[lab-measured] AcF3 (P-3c1, LaF3 type): unit cell = a = 7.41 Å, c = 7.55 Å
[lab-measured] HgBa2Ca2Cu3O8 (Hg-1223, sample with maximum Tc): unit cell = a = 3.852 Å